Values from experiment

Measurements on FeTa2O6 (ferrotantalite, orthorhombic, mineral) yield a density of 7.95 g/cm³.
Measurements on ZrSi (Pnma, B27, calculated from X-ray cell) yield a density of 5.69 g/cm³.
Measurements on Cu2O (cuprite, 299 K) yield a density of 6.104 g/cm³.
By experiment, one obtains for CaTiO3 (perovskite, mineral handbook value) a density of 4 g/cm³.
Measurements on PbBi2Te4 (trigonal) yield a density of 7.92 g/cm³.
Measurements on NH4CNS (listed as specific gravity) yield a density of 1.305 g/cm³.
By experiment, one obtains for Pb (Fm-3m, fcc, calculated from lattice constant, 293 K) a density of 11.341 g/cm³.
Measurements on NH4B5O8(H2O)4 (298 K) yield a density of 1.58 g/cm³.
By experiment, one obtains for Fe (Im-3m, bcc) a density of 7.87 g/cm³.
By experiment, one obtains for MgH(PO4)(H2O)7 (C2/c, phosphorroesslerite, calculated from lattice constants) a density of 1.717 g/cm³.
By experiment, one obtains for PH4I a density of 2.9 g/cm³.
Measurements on Gd2SnS5 (orthorhombic, from X-ray cell) yield a density of 5.907 g/cm³.
By experiment, one obtains for NaH2PO4(H2O)2 (orthorhombic) a density of 1.915 g/cm³.
Measurements on BaFe8Al4O19 (powder, M-type hexaferrite) yield a density of 4.94 g/cm³.
Measurements on KFe(MoO4)2 (P-3c1, directly measured density) yield a density of 3.36 g/cm³.
By experiment, one obtains for NiPtBr6(H2O)6 (given as specific gravity) a density of 3.715 g/cm³.
Measurements on Te (P3121, hexagonal) yield a density of 6.275 g/cm³.
By experiment, one obtains for ZrC a density of 6.5 g/cm³.
By experiment, one obtains for Cu(IO3)(OH) (Pnma, salesite, calculated from X-ray cell) a density of 4.9 g/cm³.
By experiment, one obtains for NaAlSi2O6 (jadeite) a density of 3.4 g/cm³.
By experiment, one obtains for InN (wurtzite, 300 K) a density of 6.88 g/cm³.
By experiment, one obtains for Al2O3 (R-3c, ceramic, corundum, 99.9% pure, 1-6 um grains) a density of 3.96 g/cm³.
By experiment, one obtains for HfB2 (hexagonal) a density of 11.1 g/cm³.
Measurements on ZrH2 (tetragonal, 298 K) yield a density of 5.61 g/cm³.
Measurements on Pb5O4(SO4) (P21/c, monoclinic) yield a density of 8.1047 g/cm³.
Measurements on SrCO3 (Pnma, strontianite) yield a density of 3.76 g/cm³.
By experiment, one obtains for PbZrO3 a density of 8.3 g/cm³.
Measurements on Pd6SnTe2 (I4/mmm, kojonenite) yield a density of 10.07 g/cm³.
Measurements on RbMnCl3 (P63/mmc, hexagonal, hexagonal BaTiO3 type) yield a density of 3.1 g/cm³.
By experiment, one obtains for Cu(NH3)4SO4(H2O) (Pnma) a density of 1.81 g/cm³.
By experiment, one obtains for Co0.5LiGe1.5O4 (spinel) a density of 5.06 g/cm³.
Measurements on Cu3HgPbBiSe5 (Pnma, petrovicite, calculated from X-ray cell) yield a density of 7.76 g/cm³.